{"formula": "CeAu2Si2", "source": "lab-measured", "Curie-Weiss temperature [K]": -18}
{"formula": "GdGa2 (P6/mmm, AlB2 type)", "source": "lab-measured", "Curie-Weiss temperature [K]": -24}
{"formula": "CrSb (hexagonal layer)", "source": "lab-measured", "Curie-Weiss temperature [K]": -550}
{"formula": "DyCu2Si2", "source": "lab-measured", "Curie-Weiss temperature [K]": -4}
{"formula": "Ho2TiMnO7 (Fd-3m, pyrochlore)", "source": "lab-measured", "Curie-Weiss temperature [K]": 9.5}
{"formula": "SrRu0.5Ti0.5O3 (polycrystal)", "source": "lab-measured", "Curie-Weiss temperature [K]": 139}
{"formula": "Mn3In (I-43m, gamma-brass (D8_2) type, from high-temperature asymptote)", "source": "lab-measured", "Curie-Weiss temperature [K]": -400}
{"formula": "Ni", "source": "lab-measured", "Curie-Weiss temperature [K]": 650}